Ce (polycrystal, δ, for La, 998 to 1048 K) was studied experimentally, and its activation energy of diffusion equals 102.6 kJ/mol.

SnO2 (for Sn) was studied experimentally, and its activation energy of diffusion equals 527.54 kJ/mol.

S (for S, in the basal plane, 353 to 368 K) was studied experimentally, and its activation energy of diffusion equals 215.2 kJ/mol.

SiO2 (amorphous, silica glass, for Ne) was studied experimentally, and its activation energy of diffusion equals 48 kJ/mol.

As measured, Ti (polycrystal, β, first term (Q1) of two-exponential fit, for Ta, 1187 to 1873 K) is found to have an activation energy of diffusion of 309.8 kJ/mol.

As measured, Zr (α, diffusion noted as anisotropic, for O, 673 to 873 K) is found to have an activation energy of diffusion of 217 kJ/mol.

U0.7Zr0.3 (γ, chemical interdiffusion, for U-Zr, 1223 to 1348 K) was studied experimentally, and its activation energy of diffusion equals 110.2 kJ/mol.

As measured, UO2 (for O, 433 to 623 K) is found to have an activation energy of diffusion of 110.12 kJ/mol.

As measured, MgO (Fm-3m, sodium chloride, representative literature value, for O) is found to have an activation energy of diffusion of 345 kJ/mol.

Zr0.95Mo0.05 (polycrystal, for Zr, 1473 to 1773 K) was studied experimentally, and its activation energy of diffusion equals 175.8 kJ/mol.

Al0.999Mg0.001 (chemical interdiffusion, for Mg, 668 to 808 K) was studied experimentally, and its activation energy of diffusion equals 111 kJ/mol.

As measured, Hf (chemical diffusion, for O, 773 to 1323 K) is found to have an activation energy of diffusion of 212.9 kJ/mol.

FeO (iron-deficient, 52.5 at% O, for Fe, 973 to 1373 K) was studied experimentally, and its activation energy of diffusion equals 127 kJ/mol.

As measured, Co3Ti (interdiffusion, 21 at% Ti, for Co-Ti, 1173 to 1413 K) is found to have an activation energy of diffusion of 167.5 kJ/mol.

Ni64Zr36 (amorphous, approximate, at H/M = 0.05, for H) was studied experimentally, and its activation energy of diffusion equals 40 kJ/mol.

As measured, Er (hexagonal, for Er, in the basal plane, 1475 to 1685 K) is found to have an activation energy of diffusion of 302.6 kJ/mol.

As measured, SiO2 (β quartz, tritium tracer from THO, 5.46E-5 OH/SiO2, for H, along c) is found to have an activation energy of diffusion of 108.4 kJ/mol.

Ta (Im-3m, bcc, for H) was studied experimentally, and its activation energy of diffusion equals 15.1 kJ/mol.

As measured, FeS (for Fe, 873 to 1223 K) is found to have an activation energy of diffusion of 86.2 kJ/mol.

SiO2 (β tridymite, 18O exchange with O2 at 2.1 MPa, normal and parallel to c, for O, 1343 to 1553 K) was studied experimentally, and its activation energy of diffusion equals 195 kJ/mol.

Cu (for Ni, 613 to 950 K) was studied experimentally, and its activation energy of diffusion equals 225 kJ/mol.

As measured, Nb (Im-3m, bcc, for C) is found to have an activation energy of diffusion of 138.1 kJ/mol.

NiO (for S, 1273 to 1363 K) was studied experimentally, and its activation energy of diffusion equals 238.65 kJ/mol.

Ge (for Ge, 1003 to 1189 K) was studied experimentally, and its activation energy of diffusion equals 324.5 kJ/mol.